Cs₂HgSn₃Se₈ has a 1.96 eV energy gap.

CsPbBr₂Cl has a 2.57 eV energy gap.